composition	reflectance (lab-measured) [%]
Si (at 10600 nm, listed for 9-11 um band)	28
Cu2FeSnS4 (at 420 nm, stannite, maximum)	22
Bi (at 4000 nm, cast)	75
Fe7S8 (at 546 nm, pyrrhotite, monoclinic, R_e, higher principal reflectance)	40
Bi3Te2S (P-3m1, at 640 nm, sulphotsumoite, R2, higher of two polarised values)	58
Sb2S3 (at 1000 nm, stibnite, mean over grains, unpolarised, in air)	33
V7S8 (P3221, at 589 nm, eliopoulosite, Re' (partly extraordinary), natural, about 6% Ni, Fe, Co, Mo for V)	41
C (at 580 nm, graphite, R1, minimum for polarised light)	7.4